{"formula": "GaSe (hexagonal)", "source": "measured", "density [g/cm³]": 5.01}
{"formula": "Co2O3", "source": "measured", "density [g/cm³]": 5.1}
{"formula": "YbSi", "source": "measured", "density [g/cm³]": 8.169}
{"formula": "WO3 (triclinic)", "source": "measured", "density [g/cm³]": 7.27}